Researchers measured GdBa2Cu3O7 (ordering of Gd sublattice, superconducting compound) and found that its Néel temperature is 2.23 K.
When TbSb (Fm-3m, NaCl structure) is measured, the Néel temperature is 15.1 K.
When Mn1.8Al0.2O3 (Ia-3, β-Mn2O3 type, cubic, approximate) is measured, the Néel temperature is 70 K.
Researchers measured Fe2O3 (R-3c, α (haematite), weak ferromagnetism between 265 K and 950 K) and found that its Néel temperature is 950 K.
When NaMnF3 (orthorhombic perovskite, canted antiferromagnet) is measured, the Néel temperature is 66.7 K.
When NiS2 is measured, the Néel temperature is 40 K.
When Mn (α) is measured, the Néel temperature is 100 K.
Researchers measured MnTe2 (cubic) and found that its Néel temperature is 84 K.
Researchers measured Mn3GaN (cubic perovskite-related) and found that its Néel temperature is 298 K.
When MnS (cubic) is measured, the Néel temperature is 150 K.
Researchers measured SmCu2Si2 (I4/mmm, ThCr2Si2 type) and found that its Néel temperature is 9 K.
When Fe0.30Ir0.70 (approximate) is measured, the Néel temperature is 40 K.